Laboratory data

compound, source, unit cell
"NiP2 (NiP2 type, monoclinic)", lab-measured, a = 6.37 Å